Experiment gives USi3 (298 K) a formation enthalpy of -131 kJ/mol.
Experiment gives La6WO12 a formation enthalpy of -6410 kJ/mol.
Experiments find that Mn2O3 (298 K) has a formation enthalpy of -957 kJ/mol.
Experiments find that Yb2O3 (Ia-3, C-type cubic (bixbyite), 298 K) has a formation enthalpy of -1810 kJ/mol.
Experiment gives In2O3 (298 K) a formation enthalpy of -932 kJ/mol.
Experiments find that NbCl5 (monoclinic, 298 K) has a formation enthalpy of -797 kJ/mol.
Experiments find that VCl3 (298.15 K) has a formation enthalpy of -581 kJ/mol.
Experiments find that Nb2O5 (α, 298 K) has a formation enthalpy of -1900 kJ/mol.
Experiments find that InN has a formation enthalpy of -29 kJ/mol.
Experiments find that WOCl2 (298 K) has a formation enthalpy of -648 kJ/mol.
Experiment gives BN (298 K) a formation enthalpy of -254 kJ/mol.
Experiment gives Cu2S (chalcocite, orthorhombic (α), 298 K) a formation enthalpy of -84 kJ/mol.
Experiment gives SrCO3 (Pnma, strontianite, 298 K) a formation enthalpy of -1220 kJ/mol.
Experiment gives Bi2SeO5 (polycrystal, 298.15 K) a formation enthalpy of -884 kJ/mol.
Experiments find that CuBr2 (monoclinic) has a formation enthalpy of -143 kJ/mol.
Experiment gives Cd3P2 (298 K) a formation enthalpy of -101 kJ/mol.
Experiments find that Fe2(SO4)3 (298 K) has a formation enthalpy of -2580 kJ/mol.
Experiment gives CaAl2Si2O7(OH)2(H2O) (lawsonite, 298.15 K) a formation enthalpy of -4850 kJ/mol.
Experiments find that GaN has a formation enthalpy of -160 kJ/mol.
Experiments find that K2CO3 (298 K) has a formation enthalpy of -1140 kJ/mol.
Experiment gives H3PO2 a formation enthalpy of -605 kJ/mol.
Experiment gives FeCO3 (siderite, 298 K) a formation enthalpy of -737 kJ/mol.
Experiments find that PbSO4 (Pnma, anglesite, 298.15 K) has a formation enthalpy of -921 kJ/mol.
Experiments find that Ca4Al2(SO4)(OH)12(H2O)8 (AFm, 298 K) has a formation enthalpy of -9320 kJ/mol.